{"formula": "GaSb (at 619.9 nm, calculated from measured dielectric function)", "source": "experimental", "reflectance [%]": 48.7}